Q: What optical gap has been measured for Si3N4 (amorphous, film, LPCVD at 700-800 C, contains 4-8 at.% H, LPCVD film)?
A: 5.0 eV.

Q: What optical gap has been measured for AlB12 (α, optical absorption, 300 K)?
A: 1.9 eV.

Q: What optical gap has been measured for PbTe (Fm-3m, rock salt, Sb-doped, infrared absorption, 300 K)?
A: 0.3 eV.

Task: give the experimental result for TiO2 (I41/amd, film, anatase, undoped, sputtered, annealed at 400 °C).
Answer: optical gap 3.1 eV

Task: give the experimental result for ZnO (film, approximate, electron beam evaporated polycrystalline films, spectroscopic ellipsometry).
Answer: optical gap 3.2 eV

Q: What optical gap has been measured for BiOCl (powder, indirect, solvothermally made powder, diffuse reflectance Tauc plot, 298 K)?
A: 3.4 eV.

Q: What optical gap has been measured for Zn0.893Cd0.107O (film, ZnO structure, direct-gap extrapolation, transmittance)?
A: 3.2 eV.

Task: give the experimental result for ZnO (film, wurtzite, direct, MOCVD film on sapphire, transmittance).
Answer: optical gap 3.3 eV

Q: What optical gap has been measured for Cs2PbI2Cl2 (I4/mmm, diffuse reflectance)?
A: 3.0 eV.

Task: give the experimental result for TiO2 (I41/amd, anatase).
Answer: optical gap 3.2 eV

Task: give the experimental result for CdS (approximate one-photon absorption edge, 298 K).
Answer: optical gap 2.4 eV

Q: What optical gap has been measured for CeO2 (powder, direct-transition Tauc plot, diffuse reflectance Tauc plot)?
A: 3.0 eV.